{"formula": "Ba0.75Sr0.25Nb2O6 (at 632.8 nm, effective (ne/no)^3 r33 - r13, at 15 MHz)", "source": "lab-measured", "Pockels coefficient [pm/V]": 41}
{"formula": "AgGaSe2 (at 1150 nm, r41, unclamped (low frequency), 298 K)", "source": "lab-measured", "Pockels coefficient [pm/V]": 4.5}
{"formula": "CdS (at 630 nm, hexagonal 6mm, r33, clamped, magnitude; sign opposite to r13)", "source": "lab-measured", "Pockels coefficient [pm/V]": 2.4}
{"formula": "CdS (P63mc, at 630 nm, wurtzite, r33, clamped, opposite sign to r13)", "source": "lab-measured", "Pockels coefficient [pm/V]": 2.4}
{"formula": "BaTiO3 (tetragonal, r33)", "source": "lab-measured", "Pockels coefficient [pm/V]": 97}
{"formula": "BaTiO3 (at 633 nm, tetragonal, r13, unclamped)", "source": "lab-measured", "Pockels coefficient [pm/V]": 8}
{"formula": "KH2PO4 (at 632.8 nm, r63, unclamped, 298 K)", "source": "lab-measured", "Pockels coefficient [pm/V]": -9.4}
{"formula": "ZnTe (F-43m, at 633 nm, zincblende, r41, clamped)", "source": "lab-measured", "Pockels coefficient [pm/V]": 4.3}
{"formula": "LiIO3 (at 630 nm, point group 6, r51, clamped)", "source": "lab-measured", "Pockels coefficient [pm/V]": 3.3}
{"formula": "LiNbO3 (at 633 nm, r51)", "source": "lab-measured", "Pockels coefficient [pm/V]": 33}
{"formula": "CdTe (largest reported component)", "source": "lab-measured", "Pockels coefficient [pm/V]": 6.8}
{"formula": "CdS (at 10600 nm, r33, unclamped)", "source": "lab-measured", "Pockels coefficient [pm/V]": 2.75}
{"formula": "LiTaO3 (r13)", "source": "lab-measured", "Pockels coefficient [pm/V]": 8}
{"formula": "LiTaO3 (R3c, at 633 nm, lithium niobate type, r13, clamped)", "source": "lab-measured", "Pockels coefficient [pm/V]": 7}
{"formula": "NH4H2PO4 (at 633 nm, r63, low frequency (audio or lower))", "source": "lab-measured", "Pockels coefficient [pm/V]": 7.83}
{"formula": "GaAs (at 10600 nm, r41, low frequency)", "source": "lab-measured", "Pockels coefficient [pm/V]": 1.51}